Measured properties

Experiments find that HfC (cubic) has a resistivity of 44 μΩ cm.
Experiment gives SN ((SN)x polymer crystal, conductivity, along parallel to chains, 300 K) a resistivity of 1000 μΩ cm.
Experiments find that Cu0.228Pd0.772 (15 wt% Cu, 350 K) has a resistivity of 38.28 μΩ cm.
Experiments find that Ca (high purity, given as conductivity, 300 K) has a resistivity of 3.16 μΩ cm.
Experiments find that Al (printed as conductivity) has a resistivity of 2.655 μΩ cm.
Experiment gives Al (electrical conductivity) a resistivity of 2.7 μΩ cm.
Experiments find that Mo (773 K) has a resistivity of 18 μΩ cm.
Experiments find that Ag0.597Pd0.403 (400 K) has a resistivity of 22 μΩ cm.
Experiments find that Np (ideal, residual resistivity subtracted, 80 K) has a resistivity of 49.8 μΩ cm.
Experiment gives Pt0.798Ir0.202 a resistivity of 31.2 μΩ cm.
Experiments find that YBa2Cu3O7 (film, oxygen content 7-δ, c-axis epitaxial film on YSZ-buffered silicon, in the basal plane, 300 K) has a resistivity of 280 μΩ cm.
Experiments find that Zn (150 K) has a resistivity of 2.71 μΩ cm.
Experiment gives Fe (298 K) a resistivity of 10.2 μΩ cm.
Experiment gives Pt0.823Ru0.177 (composition converted from wt% Ru) a resistivity of 43 μΩ cm.
Experiment gives Nb0.67Zr0.33 (polycrystal, alloy wire, 273 K) a resistivity of 50 μΩ cm.
Experiments find that Zn (cast, 293 K) has a resistivity of 6.06 μΩ cm.